compound	band gap (lab-measured) [eV]
CdTe (band-to-band recombination line, very pure material, photoluminescence)	1.6
(NH4)3Bi2I9 (P21/c, monoclinic)	2.04
GaAs (direct, low temperature)	1.52
CdTe (direct, approximate)	1.5
CuInS2 (film, from solar cell spectral response edge)	1.5
BiOCl	3.4
AlSb (indirect, 300 K)	1.61
Si (undoped)	1.14
ZnO (film, from solar cell spectral response edge)	3.2
ZnS (F-43m, zincblende, 300 K)	3.67
Cu1.85Se	1.2
InSb (F-43m, zincblende, direct, 4 K)	0.23